{"formula": "Li0.61Ti0.29Fe2.07O4 (powder, spinel, relative to alpha-Fe at 298 K, octahedral B site, for Fe, 298 K)", "source": "experimental", "isomer shift [mm/s]": 0.28}
{"formula": "Sn3(Fe(CN)6)4 (relative to iron metal, for Fe, 80 K)", "source": "experimental", "isomer shift [mm/s]": 0.013}
{"formula": "GdFeO3 (powder, perovskite, relative to alpha-Fe at room temperature; mechanosynthesised by 12 h ball-milling, unannealed mixture, for Fe, 85 K)", "source": "experimental", "isomer shift [mm/s]": 0.5}
{"formula": "Fe3O4 (film, magnetite, against alpha-Fe, higher-field sextet, sample B1, for Fe, 298 K)", "source": "experimental", "isomer shift [mm/s]": 0.3}
{"formula": "Ge0.17Te0.83 (amorphous, film, relative to 125Sb in Cu source, as-sputtered, for Te)", "source": "experimental", "isomer shift [mm/s]": 0.42}
{"formula": "(Mg0.84Fe0.16)2SiO4 (β, wadsleyite, against Fe metal; octahedral Fe2+, 19% of area; quenched from 15.5 GPa, for Fe, 298 K)", "source": "experimental", "isomer shift [mm/s]": 1.06}
{"formula": "FeCl2(H2O)4 (relative to sodium nitroprusside, for Fe, 80 K)", "source": "experimental", "isomer shift [mm/s]": 1.49}
{"formula": "FeOOH (feroxyhyte, relative to Fe foil, for Fe, 4.2 K)", "source": "experimental", "isomer shift [mm/s]": 0.45}
{"formula": "KIO4 (127I, relative to I-, for I)", "source": "experimental", "isomer shift [mm/s]": 0.54}
{"formula": "Fe2O3 (R-3c, α, relative to sodium nitroprusside, for Fe, 300 K)", "source": "experimental", "isomer shift [mm/s]": 0.61}
{"formula": "GaP (vs CuI; dilute 129I impurity from implanted 129mTe, as-implanted non-substitutional site, for I, 4.2 K)", "source": "experimental", "isomer shift [mm/s]": -0.86}
{"formula": "DyCo2.5Fe1.5B (2c site, relative to alpha-Fe, for Fe, 85 K)", "source": "experimental", "isomer shift [mm/s]": -0.021}
{"formula": "K2NpO4 (237Np, against NpAl2, for Np, 4.2 K)", "source": "experimental", "isomer shift [mm/s]": -57}
{"formula": "SnCl2(H2O) (relative to SnO2; center shift, for Sn, 77 K)", "source": "experimental", "isomer shift [mm/s]": 3.87}
{"formula": "FeTiO3 (relative to metallic Fe, for Fe, 4.2 K)", "source": "experimental", "isomer shift [mm/s]": 1.23}
{"formula": "FeCl3 (relative to metallic iron, for Fe)", "source": "experimental", "isomer shift [mm/s]": 0.53}
{"formula": "PbTe (against ZnTe source, for Te, 77 K)", "source": "experimental", "isomer shift [mm/s]": -0.2}
{"formula": "SnI2 (relative to CaSnO3 at room temperature, for Sn, 77 K)", "source": "experimental", "isomer shift [mm/s]": 3.98}
{"formula": "CaLaBaCu2.88Fe0.12O7 (P4/mmm, relative to metallic Fe at RT; doublet A, Fe at Cu(1) chain site, fourfold oxygen coordination, for Fe, 298 K)", "source": "experimental", "isomer shift [mm/s]": 0.104}
{"formula": "LiFeNi3TeO8 (spinel, relative to 125Sb in Cu, for Te, 200 K)", "source": "experimental", "isomer shift [mm/s]": -1.08}
{"formula": "Cu3SnS4 (relative to BaSnO3 source, for Sn)", "source": "experimental", "isomer shift [mm/s]": 1.56}
{"formula": "Ag3Fe(CN)6 (relative to iron metal, for Fe, 147 K)", "source": "experimental", "isomer shift [mm/s]": -0.094}
{"formula": "Fe (relative to Co/Rh source, iron foil, for Fe, 298 K)", "source": "experimental", "isomer shift [mm/s]": -0.1}
{"formula": "V (relative to Ir metal; 193Ir from Os in V host, for Ir)", "source": "experimental", "isomer shift [mm/s]": 1.71}